As measured, Lu (5p, doublet not resolved, for Lu) is found to have a core-level binding energy of 28 eV.
As measured, Na2MoO4 (1s, C 1s = 285.0 eV reference, for O) is found to have a core-level binding energy of 530 eV.
TiO2 (film, Ti 2p3/2, surface oxide on TiAl particles, C 1s at 284.8 eV, for Ti) was studied experimentally, and its core-level binding energy equals 459.2 eV.
As measured, Ti2O3 (Ti 2p3/2, for Ti) is found to have a core-level binding energy of 457 eV.
CaF2 (1s, relative to Fermi level, C 1s at 284.0 eV, for F) was studied experimentally, and its core-level binding energy equals 686.5 eV.
As measured, Ta2O5 (amorphous, film, 1s, for O) is found to have a core-level binding energy of 530.6 eV.
CuO (powder, monoclinic, O 1s, lowest-energy fitted component, assigned to lattice O2-, for O) was studied experimentally, and its core-level binding energy equals 529.85 eV.
As measured, Pt50Pd50 (3d5/2, for Pd) is found to have a core-level binding energy of 334.6 eV.
As measured, Ti2O3 (film, 2p3/2, for Ti) is found to have a core-level binding energy of 457.9 eV.
As measured, Tl (4d3/2, for Tl) is found to have a core-level binding energy of 407 eV.
PtSe2 (monolayer, Se 3d5/2, epitaxial on Pt(111), for Se) was studied experimentally, and its core-level binding energy equals 54.39 eV.
As measured, In2O (In photoelectron line, for In) is found to have a core-level binding energy of 444 eV.
As measured, Sn (3p1/2, for Sn) is found to have a core-level binding energy of 757 eV.
As measured, Fe2O3 (2p3/2, Fe3+, for Fe) is found to have a core-level binding energy of 710.3 eV.
Ta ((111) face, 4f7/2, bulk component, clean surface, for Ta) was studied experimentally, and its core-level binding energy equals 21.69 eV.
PtIn2 (3d5/2, treated at 400 °C in vacuum, for In) was studied experimentally, and its core-level binding energy equals 444 eV.